Values from experiment

[experimental] AlN (P63mc, ceramic, wurtzite, hot-pressed, 298 K): Young's modulus = 343 GPa
[experimental] Be (commercial wire, typical value): Young's modulus = 310 GPa